Laboratory data

Experiment gives ScF3 (Pm-3m, cubic, A-site-vacant perovskite) a unit cell of a = 4.01 Å. Experiment gives Cl2 (orthorhombic) a unit cell of a = 6.24 Å, b = 4.48 Å, c = 8.26 Å. Experiments find that Ti0.97Mo0.03 (P6/mmm, ω, after quenching and high-pressure soaking; composition approximate) has a unit cell of a = 4.612 Å, c = 2.821 Å. Experiment gives ErCrO3 (orthorhombic) a unit cell of c = 7.519 Å.